Measured properties

[measured] C (graphite, pyrolytic graphite, along c, 800 K): thermal conductivity = 0.0201 W/(cm K)
[measured] Fe (high-purity, 300 K): thermal conductivity = 0.802 W/(cm K)
[measured] Si: thermal conductivity = 1.31 W/(cm K)
[measured] W (1000 K): thermal conductivity = 1.21 W/(cm K)
[measured] Mo (Im-3m, bcc, 298 K): thermal conductivity = 1.4 W/(cm K)
[measured] TiSi2 (orthorhombic): thermal conductivity = 0.46 W/(cm K)
[measured] Y3Fe5O12 (300 K): thermal conductivity = 0.074 W/(cm K)
[measured] C (Fd-3m, diamond, Type IIa, electrically insulating, 82 K): thermal conductivity = 116 W/(cm K)
[measured] TaC (ceramic, hot-pressed, density 13.87 g/cm3, scattered data, 1068.2 K): thermal conductivity = 0.375 W/(cm K)
[measured] LaS (Fm-3m, ceramic, NaCl type, pressed and sintered, 453 K): thermal conductivity = 0.3 W/(cm K)
[measured] SiO2 (amorphous, fused silica, 317.1 K): thermal conductivity = 0.0151 W/(cm K)
[measured] WC: thermal conductivity = 0.9 W/(cm K)